Reported measurements

formula, source, density [g/cm³]
"K2Mg(SO4)2(H2O)6 (P21/c, picromerite)", measured, 2.025
"Pb4FeSb6S14 (jamesonite, specific gravity)", measured, 5.63
"Tm2S3 (new type, phase obtained by shock compression)", measured, 6.06
Fe (α (bcc)), measured, 7.85
"Te (crystalline, 293 K)", measured, 6.25
BaS2O6(H2O)2 (C2/c), measured, 3.124
"BN (hexagonal, specific gravity)", measured, 2.255
"NaBePO4 (P21/c, beryllonite, calculated from unit cell)", measured, 2.794